[experimental] Os (P63/mmc, hcp, average of the two near distances, for Os-Os, 298 K): bond length = 2.7 Å
[experimental] MnUO4 (Imma, U-O(1), shortest U-O, for U-O, 298 K): bond length = 1.95 Å